Laboratory data

Q: What refractive index has been measured for (NH4)2Ca(SO4)2(H2O) (P21/m, at 589 nm, koktaite, greatest principal value)?
A: 1.5.

Q: What refractive index has been measured for Mg3Si4O10(OH)2 (at 589 nm, talc, least principal value)?
A: 1.5.

Q: What refractive index has been measured for Ge25Se75 (amorphous, film, at 1550 nm, thermally evaporated film)?
A: 2.4.

Task: give the experimental result for Cr2O3 (R-3c, at 671 nm, eskolaite, mean index).
Answer: refractive index 2.5

Task: give the experimental result for TiSi2 (at 6199 nm, C54, along a).
Answer: refractive index 1.1

Task: give the experimental result for InP (F-43m, sphalerite, average between LO phonon and gap (n infinity), 298 K).
Answer: refractive index 3.1

Task: give the experimental result for Ca3Si2O7 (at 589 nm, kilchoanite, least principal value).
Answer: refractive index 1.6

Q: What refractive index has been measured for Si (polycrystal, at 436 nm, polysilicon)?
A: 4.5.

Q: What refractive index has been measured for InP (at 1549.8 nm)?
A: 3.2.

Q: What refractive index has been measured for CaMg0.7Fe0.3(SiO3)2 (at 589 nm, salite (monoclinic pyroxene), middle principal value)?
A: 1.7.

Task: give the experimental result for K2Pd(CN)4(H2O)3 (greatest principal value).
Answer: refractive index 1.6

Q: What refractive index has been measured for FeSiO3 (at 589 nm, clinoferrosilite, single value for biaxial crystal)?
A: 1.8.

Task: give the experimental result for SiC (P63mc, at 500 nm, 6H, in the basal plane, 298 K).
Answer: refractive index 2.7

Task: give the experimental result for As2S3 (amorphous, at 5000 nm).
Answer: refractive index 2.4

Task: give the experimental result for Al2SiO4F2 (at 589 nm, topaz, colourless).
Answer: refractive index 1.6

Q: What refractive index has been measured for CdS (at 514.5 nm, in the basal plane)?
A: 2.7.